Experimental results

As measured, Na (298 K) is found to have a heat capacity of 27.7 J/(mol K).

As measured, Ag (mean over 0-100 C, 273 to 373 K) is found to have a heat capacity of 25.9 J/(mol K).

Cu (constant pressure) was studied experimentally, and its heat capacity equals 24.435 J/(mol K).

As measured, I2 (298.15 K) is found to have a heat capacity of 54.97 J/(mol K).

As measured, Li2O (298 K) is found to have a heat capacity of 54.26 J/(mol K).

Ir (273 to 373 K) was studied experimentally, and its heat capacity equals 25.7 J/(mol K).

Se (standard state, labelled solid (α), 298.15 K) was studied experimentally, and its heat capacity equals 25.363 J/(mol K).

Ti (298 K) was studied experimentally, and its heat capacity equals 24.4 J/(mol K).

As measured, Dy2O3 (C-type, 298.15 K) is found to have a heat capacity of 115.4 J/(mol K).

As measured, NiS (288 to 373 K) is found to have a heat capacity of 47.4 J/(mol K).

As measured, Na2SO4(H2O)10 (273 K) is found to have a heat capacity of 538.23 J/(mol K).

As measured, Tb2O3 is found to have a heat capacity of 115.05 J/(mol K).

USb2 (tetragonal, 298.15 K) was studied experimentally, and its heat capacity equals 80.2 J/(mol K).

As measured, Mg3Si2O5(OH)4 (serpentine) is found to have a heat capacity of 301 J/(mol K).

Ti (293 K) was studied experimentally, and its heat capacity equals 23.4 J/(mol K).

NH4I (298 K) was studied experimentally, and its heat capacity equals 81.8 J/(mol K).

Fe (mean over 15-100 C, 288 to 373 K) was studied experimentally, and its heat capacity equals 26.42 J/(mol K).

SiC (F-43m, polycrystal, 3C, CVD, 298 K) was studied experimentally, and its heat capacity equals 26.8 J/(mol K).

As measured, Tb (P63/mmc, hcp, 298 K) is found to have a heat capacity of 28.9 J/(mol K).

As measured, Zn (hexagonal) is found to have a heat capacity of 25.1 J/(mol K).

Ni (polycrystal, 99.99% pure, annealed, 273 to 373 K) was studied experimentally, and its heat capacity equals 27 J/(mol K).

As measured, Sb (mean over 0 to 100 C, 273 to 373 K) is found to have a heat capacity of 25.6 J/(mol K).

As measured, ZnSO4(H2O)6 (298 K) is found to have a heat capacity of 357.97 J/(mol K).

As measured, Ni (Fm-3m, fcc, 293 K) is found to have a heat capacity of 26 J/(mol K).